Experimental results

compound	unit cell (experimental)
BiOBr (P4/nmm, tetragonal)	a = 3.915 Å, c = 8.076 Å
Ho3Co0.5SnS7 (hexagonal)	a = 9.576 Å, c = 6.191 Å
Tl1.604Ba2CuO6 (I4/mmm, tetragonal Tl-2201, oxygen content 6+delta; quenched from 840 C)	a = 3.866 Å, c = 23.24 Å
Rb (Im-3m, bcc, 5 K)	a = 5.585 Å
HoCo4B (P6/mmm, CeCo4B type, 298 K)	a = 4.976 Å
Mg3Al2(SiO4)3 (pyrope)	a = 11.459 Å
RbC48 (stage 4, two-layer repeat)	c = 31.5 Å
InN (F-43m, film, zincblende, film on GaAs containing both polytypes)	a = 4.98 Å
AgInGeSe4 (orthorhombic)	a = 16.214 Å
Ti2TlC (P63/mmc, H phase (Cr2AlC type))	c = 13.98 Å
EuFe4Al8 (I4/mmm, CeMn4Al8 type)	a = 8.846 Å, c = 5.084 Å
RhSbTe (pyrite-type derivative, 298 K)	a = 6.392 Å
Rb0.30MoO3 (blue bronze, I-centred monoclinic cell)	a = 16.361 Å, b = 7.555 Å, c = 10.094 Å
EuLa2Se4 (I-43d, Th3P4 type)	a = 9.086 Å
HoMnO3 (orthorhombic, prepared at high pressure)	a = 5.27 Å
PrMn2Si2 (I4/mmm, powder, ThCr2Si2 type)	a = 4.031 Å, c = 10.559 Å
BiF3 (cubic)	a = 5.825 Å
RbCaF3 (Pm-3m, cubic perovskite)	a = 4.445 Å
MnTe (P63/mmc, α, NiAs type, 1291 K)	a = 4.232 Å, c = 6.94 Å
CaSn3 (Pm-3m, L1_2)	a = 4.732 Å
Pb2MgWO6	a = 22.69 Å, b = 22.74 Å, c = 15.87 Å
CaAl2Si6O16(H2O)4 (yugawaralite)	a = 6.73 Å, b = 13.95 Å, c = 10.03 Å
Na27Ca3Al5(P2O7)12 (R-3, trigonal)	a = 25.438 Å, c = 9.271 Å
Ta0.904Mo0.096 (polycrystal, powder metallurgy wire, annealed at 2600 C)	a = 3.278 Å
Nb3Os (Pm-3n, A15)	a = 5.131 Å
Cs3Y2(NH2)9 (R-3c)	a = 12.22 Å, c = 18.321 Å
Cr2Zr (P63/mmc, MgZn2 type (C14))	a = 5.13 Å
Na7Th6F31 (R-3, Na7Zr6F31 type, rhombohedral, hexagonal axes, along a)	a = 14.96 Å
ThPtIn (P-62m, Fe2P type, along a)	a = 7.535 Å
Ce6MnSi2S14 (hexagonal)	a = 10.25 Å, c = 5.72 Å
MoTe2 (monolayer, 1T', epitaxial on Bi2Te3, compressively strained)	a = 3.3 Å, b = 6.1 Å
CuSO4(H2O)5	a = 6.141 Å, b = 10.736 Å, c = 5.986 Å